Take the band gap of YBa2Cu3O6 to be about 1.7 eV. Y2S3 is a semiconductor. Its band gap is 2.58 eV. LaY has no band gap: it is a metal. The valence and conduction bands of YMoB4 are separated by 0.28 eV.